Values from experiment

[measured] Al2O3 (amorphous, film, approximate, RF magnetron sputtered): static permittivity = 9.96
[measured] Ca3ZnTa2O9 (ceramic, at microwave frequency): static permittivity = 25
[measured] MgSO4(H2O)7 (orthorhombic, static; vertical axis, along c): static permittivity = 8.28
[measured] BaTiO3 (P4mm, tetragonal, at 10 MHz, along c, 296 K): static permittivity = 70
[measured] LiNbO3 (R3c, clamped (constant strain), along a): static permittivity = 44
[measured] ZnS (α, 300 K): static permittivity = 8.6
[measured] ZnS (F-43m, zincblende, low frequency): static permittivity = 8.9
[measured] CdTe: static permittivity = 10.23
[measured] PbTiO3 (film, c-axis oriented film, along c): static permittivity = 97
[measured] RbF (table mostly at 300 K): static permittivity = 6.5
[measured] Ni3B7O13I (boracite, along a, 260 K): static permittivity = 14
[measured] CaCO3 (R-3c, calcite, in the basal plane): static permittivity = 8.78
[measured] Ba0.95Sr0.05(Y0.5Ta0.5)O3 (ceramic, at microwave frequency): static permittivity = 33
[measured] PbTiO3 (approximate value, 298 K): static permittivity = 170
[measured] Al2O3 (sapphire, approximate, microwave substrate value): static permittivity = 10
[measured] (NH4)2BeF4 (at 100 kHz, in the basal plane, 123 K): static permittivity = 7.8
[measured] BaTiO3 (frequency unknown): static permittivity = 1600
[measured] Zn2Ti0.2Zr0.8O4 (β): static permittivity = 25
[measured] CaF2 (at 100 kHz): static permittivity = 6.76
[measured] AlPO4 (berlinite, unclamped, in the basal plane): static permittivity = 4.73
[measured] Zr0.8Sn0.2TiO4 (ceramic, microwave frequency, alkoxide-derived powder, sintered at 1600 C for 3 h): static permittivity = 40
[measured] Ta2O5 (film, anodic oxide layer on Ta): static permittivity = 28
[measured] Ba(Zn0.3333Ta0.6667)O3 (ceramic, at microwave frequencies): static permittivity = 30
[measured] Ca0.2Sm0.8Mg0.4Ti0.6O3 (ceramic, at 6 GHz): static permittivity = 26
[measured] NaBr (film, evaporated film, at 100 Hz after aging in vacuum): static permittivity = 5.9
[measured] PbMg0.193Nb0.387Ti0.42O3 (tetragonal, single-domain, constant stress, along a, 298 K): static permittivity = 8627
[measured] LiTaO3 (constant strain (clamped), along c): static permittivity = 41.8
[measured] NH4HSO4 (along c, 298 K): static permittivity = 16
[measured] LiNbO3 (R3c, along a): static permittivity = 85
[measured] TeO2 (paratellurite, 298 K): static permittivity = 23.4
[measured] BeO (ceramic, 99% beryllia, at 25 GHz, 773 K): static permittivity = 6.3
[measured] LiF (at 7.1 GHz, 300 K): static permittivity = 9.02